Laboratory data

Experiment gives SrTiO3 (at 656.3 nm) a refractive index of 2.3729.
Experiment gives Ca9Si6O21(H2O) (at 589 nm, middle principal value) a refractive index of 1.65.
Experiment gives NH4NO3 (at 589 nm, hexagonal, stable below -18 C, in the basal plane) a refractive index of 1.493.
Experiment gives PbMoO4 a refractive index of 2.38.
Experiment gives Na2SO4 (visible region) a refractive index of 1.48.
Experiment gives HAu(CN)2 (at 589 nm, least principal value) a refractive index of 1.95.
Experiment gives Al4(PO4)3(OH)3 (C2/c, at 589 nm, trolleite, middle principal value) a refractive index of 1.639.
Experiment gives C (P63/mmc, at 413 nm, graphite, in the basal plane) a refractive index of 2.515.
Experiments find that Y3Al5O12 (ceramic, at 880 nm, 1.0 at% Nd-doped, transparent ceramic) has a refractive index of 1.823.
Experiment gives Ge (film, at 2000 nm) a refractive index of 4.4.
Experiment gives Hg2OCl (C2/m, at 671 nm, terlinguaite, least principal value) a refractive index of 2.35.
Experiment gives Pb(UO2)2(PO4)2(H2O)2 (at 589 nm, przhevalskite, middle principal value) a refractive index of 1.749.